Laboratory data

When PbWO4 (at 589 nm, natural mineral) is measured, the refractive index is 2.269.
Researchers measured NaI (at 415 nm, Tl-doped) and found that its refractive index is 1.82.
When (NH4)2(UO2)(NO3)4(H2O)2 (at 589 nm, middle principal value) is measured, the refractive index is 1.619.
When V (at 633 nm) is measured, the refractive index is 3.5279.
When HgCl2 (at 589 nm, greatest principal value, 298 K) is measured, the refractive index is 1.965.
When SiC (film, sputtered film, transparent only above 1500 nm) is measured, the refractive index is 2.95.
Researchers measured Pb2(UO2)3(PO4)2(OH)4(H2O)3 (at 589 nm, dumontite) and found that its refractive index is 1.87.
Researchers measured Ag3SbS3 (at 671 nm, pyrargyrite, Li line, in the basal plane) and found that its refractive index is 3.084.